Experimental results

compound	bond length (experimental) [Å]
LiRuF6 (for Ru-F)	1.851
CoCl2 (for Co-Cl)	2.51
Sb2O3 (valentinite, for Sb-O)	2.006
SrIrO3 (C2/c, powder, 6H, average in face-sharing Ir2O6 octahedra, for Ir-O)	2.03